Values from experiment

compound, source, density [g/cm³]
"Na0.92Ca0.08Al1.08Si2.92O8 (albite, natural mineral sample, 8% anorthite)", measured, 2.61
"Ca3Fe2(SiO4)3 (demantoid (andradite garnet), from specific gravity, gemstone)", measured, 3.83
SnO, measured, 6.5
"BaFe18O27 (P63/mmc, W-type hexaferrite, X-ray density)", measured, 5.31
"Zr (hexagonal, 293 K)", measured, 6.506
NH4Ga(SO4)2(H2O)12 (alum), measured, 1.78
"Eu5Sn3S12 (orthorhombic, from X-ray cell)", measured, 5.46
DyP, measured, 7.107
"Cu3AsS4 (I-42m, luzonite, 299 K)", measured, 4.478
"Al2S3 (P63mc, wurtzite)", measured, 2.55
"MgB2 (hexagonal, theoretical density from lattice)", measured, 2.63
Cu(BF4)2(H2O)6, measured, 2.253
"CaAl2Si2O8 (anorthite, natural, An95.4, initial sample density)", measured, 2.783
"La (α, hexagonal)", measured, 6.1453
"Cr (given as specific gravity, 293 K)", measured, 7.15
"K0.5Na0.5NbO3 (ceramic, monoclinic perovskite, X-ray density)", measured, 4.54
"CaAl2Si7O18(H2O)6 (C2/m, heulandite)", measured, 2.2
"CaSO4(H2O)2 (C2/c, gypsum, specific gravity of mineral)", measured, 2.32
"Ca5Si2O7(CO3)2 (P21/c, tilleyite)", measured, 2.88
MoO3, measured, 4.632
ZnAs2, measured, 5.08
"SnI4 (Pa-3, cubic)", measured, 4.46
Ca5(PO4)3OH (hydroxyapatite), measured, 3.22
CaThO3 (perovskite type), measured, 6.368
Bi4Ge3O12, measured, 7.12
RbPdF3 (cubic perovskite), measured, 5.16
"NaNH2 (orthorhombic, 298 K)", measured, 1.39
"KFeSi3O8 (P-1, Fe-microcline, 298 K)", measured, 2.727
"SnO2 (P42/mnm, cassiterite, mineral, specific gravity)", measured, 6.99
VS4 (patronite), measured, 2.8
"SiO2 (medium tridymite, 378 to 453 K)", measured, 2.23
"Ti2GaN (hexagonal, calculated from lattice parameters)", measured, 5.73